Experimental results

TiTe2 (P-3m1) | measured | unit cell a = 3.774 Å
Ni (cubic binder phase, zero W and C content) | measured | unit cell a = 3.525 Å
Pb10Ag3Sb11S28 (owyheeite) | measured | unit cell a = 22.82 Å, b = 27.2 Å, c = 8.19 Å
Bi1.32Y0.68O3 (Fm-3m, powder, δ, defect fluorite, 298 K) | measured | unit cell a = 5.465 Å